By experiment, one obtains for TaC (Fm-3m, rock salt) a unit cell of a = 4.445 Å.
By experiment, one obtains for K2UF6 (P-62m, β1, hexagonal) a unit cell of a = 6.54 Å, c = 3.76 Å.
By experiment, one obtains for (Xe2F3)(AsF6) a unit cell of a = 15.443 Å, b = 8.678 Å, c = 20.888 Å.
By experiment, one obtains for In0.53Ga0.47As (F-43m, zincblende) a unit cell of a = 5.87 Å.
Measurements on BaTlP3O9(H2O)1 (I) yield a unit cell of a = 11.76 Å, b = 12.33 Å, c = 7.537 Å.
Measurements on Ni5P4 (P63mc, Ni5P4 type) yield a unit cell of c = 11.026 Å.
Measurements on SmTaO4 (monoclinic) yield a unit cell of b = 11.063 Å.
Measurements on RbCa2Ta3O10 (Dion-Jacobson n=3) yield a unit cell of a = 3.857 Å, c = 15.044 Å.
Measurements on La1.9Ca0.1CuO3.97 (powder, orthorhombic distorted K2NiF4 type, quenched from 1100 C in air) yield a unit cell of a = 5.356 Å, b = 5.385 Å, c = 13.174 Å.
Measurements on NdNi2.67Sn5.44 (Im-3, GdNi2.67Sn5.44 type) yield a unit cell of a = 11.892 Å.
Measurements on Cu2ZnSnS4 yield a unit cell of a = 5.455 Å, c = 10.88 Å.
Measurements on PuB2 (P6/mmm, AlB2 type) yield a unit cell of a = 3.18 Å.
Measurements on Rb2Li14Tb3O14 yield a unit cell of a = 12.831 Å, b = 7.909 Å, c = 7.369 Å.
Measurements on Fe0.932O (Fm-3m, rock-salt) yield a unit cell of a = 4.292 Å.
By experiment, one obtains for Y2Fe17 (P63/mmc, Th2Ni17 type) a unit cell of a = 8.463 Å, c = 8.282 Å.
By experiment, one obtains for CaAl2Si4O12(H2O)6 (chabazite, hexagonal axes) a unit cell of a = 13.75 Å, c = 14.94 Å.